Measured properties

In the laboratory, BaSO4 (barite, along b, 298 to 1158 K) shows a linear thermal expansion coefficient of 25.5 10⁻⁶/K.

According to lab measurements, SiO2 (amorphous, silica glass, 293 to 1273 K) has a linear thermal expansion coefficient of 0.5 10⁻⁶/K.

According to lab measurements, Cu6Sn5 (η, 298 K) has a linear thermal expansion coefficient of 16.3 10⁻⁶/K.

According to lab measurements, As10Se90 (amorphous) has a linear thermal expansion coefficient of 34 10⁻⁶/K.